Experiments find that Cu2(OH)3Cl (hexagonal) has a unit cell of a = 13.68 Å, c = 13.98 Å.
Experiments find that SrZn5 (orthorhombic) has a unit cell of a = 13.147 Å, b = 5.312 Å, c = 6.707 Å.
Experiments find that Mg2Y (P63/mmc, MgZn2 type) has a unit cell of a = 6.037 Å.
Experiments find that CaCO3(H2O) (hydrocalcite) has a unit cell of a = 6.09 Å, c = 7.53 Å.
Experiment gives Cu2(NH4)2P6O18(H2O)8 (triclinic cell) a unit cell of a = 7.413 Å, b = 9.234 Å, c = 9.634 Å.
Experiment gives NiO (Fm-3m, α, NaCl type) a unit cell of a = 4.195 Å.
Experiment gives Pr3AlN (cubic, nitrogen-deficient) a unit cell of a = 4.977 Å.
Experiments find that Zr(Mo0.5Fe0.5)2 (P63/mmc, polycrystal, C14 Laves) has a unit cell of a = 5.173 Å, c = 8.461 Å.